Experimental results

## EuSe (Fm-3m, NaCl type)
Measured results
Curie-Weiss temperature: 9 K

## YFe4Al8 (I4/mmm, ThMn12 type)
Measured results
Curie-Weiss temperature: -16 K

## GdCu2 (Imma)
Measured results
Curie-Weiss temperature: 11 K

## MnS (β)
Measured results
Curie-Weiss temperature: -982 K

## Ho (P63/mmc, hcp, polycrystal or average)
Measured results
Curie-Weiss temperature: 83 K

## TmNiSn (Pnma, TiNiSi type)
Measured results
Curie-Weiss temperature: -4 K

## KFeF4 (approximate value)
Measured results
Curie-Weiss temperature: -250 K

## Li1.0Zn0.1Mn1.1Cr0.8O4 (Fd-3m, cubic spinel)
Measured results
Curie-Weiss temperature: -9 K